Researchers measured Cu5Cd8 (I-43m, gamma-brass) and found that its unit cell is a = 9.635 Å.